Values from experiment

## Bi4NbO8Cl
Lab-measured results
unit cell: a = 5.49 Å, b = 5.5 Å, c = 28.75 Å

## DyTaO4 (M' (monoclinic))
Lab-measured results
unit cell: a = 5.32 Å, b = 5.48 Å, c = 5.14 Å

## K2CuCl2SO4 (chlorotionite)
Lab-measured results
unit cell: a = 7.73 Å, b = 6.08 Å, c = 16.29 Å

## Ni10P3Sn5 (powder, T3, triclinic Ni10P3Sn5 type)
Lab-measured results
unit cell: a = 6.46 Å

## Zr (α, hcp)
Lab-measured results
unit cell: a = 3.23 Å

## Fe (Im-3m, bcc, delta phase, 1663 K)
Lab-measured results
unit cell: a = 2.93 Å

## Cu2HgGeS4 (I-42m, stannite, 300 K)
Lab-measured results
unit cell: a = 5.49 Å, c = 10.54 Å

## PdO (tetragonal PdO type)
Lab-measured results
unit cell: a = 3.03 Å, c = 5.33 Å

## NiS (P63/mmc, NiAs type, basal-plane metal-metal distance)
Lab-measured results
unit cell: a = 3.43 Å

## Mo2.06S3 (triclinic, low-temperature triclinic cell, 123 K)
Lab-measured results
unit cell: a = 6.06 Å, c = 8.6 Å

## Bi (R-3m, α, hexagonal cell, average of several determinations, 298 K)
Lab-measured results
unit cell: a = 4.55 Å, c = 11.86 Å

## CoV0.8Al1.2O4 (Fd-3m, polycrystal, spinel)
Lab-measured results
unit cell: a = 8.23 Å

## NaLaNb2O7 (I4/mmm, Dion-Jacobson)
Lab-measured results
unit cell: a = 3.9 Å, c = 21.18 Å

## K2CrO4 (tarapacaite)
Lab-measured results
unit cell: a = 7.66 Å, b = 10.39 Å, c = 5.92 Å

## HoVO3 (orthorhombic)
Lab-measured results
unit cell: a = 5.28 Å, b = 5.59 Å, c = 7.58 Å

## Sr2ScMnPO3 (P4/nmm, polycrystal)
Lab-measured results
unit cell: a = 4.07 Å, c = 15.8 Å